formula & method & bond length [Å] \\
\hline
Pb (Fm-3m, fcc, for Pb-Pb, 298 K) & experiment & 3.5 \\
AlN (P63mc, wurtzite, for Al-N) & experiment & 1.92 \\
Cs2IrCl6 (for Ir-Cl) & experiment & 2.332 \\
SnS2 (P-3m1, berndtite, CdI2 type, for Sn-S) & experiment & 2.55 \\
Pd80Ge20 (amorphous, for Ge-Pd, 298 K) & experiment & 2.49 \\
Mn2O3 (Ia-3, Mn2O3 type, cI80, Mn(1) site, six equidistant O, for Mn-O) & experiment & 2.02 \\
YBa2Cu4O8 (Cmmm, Y-124, Y-O3 bond, four equal, for Y-O) & experiment & 2.396 \\
Zr0.74Y0.26O1.87 (cubic, for Zr-O) & experiment & 2.14 \\